lithium indium sulfide (LiInS2)
Band gap: 3.57 eV

Li2CoSnS4
Band gap: 2.42 eV